Band gap
- Pb4SCl6: 2.5 eV
- In4S5: 0.9 eV
- Re6S8Br2: 1.7 eV
- zirconium trisulphide: 2.1 eV
- silver thioantimonite (Ag3SbS3): 1.8 eV
- tin(II) sulfide (SnS): 1.08 eV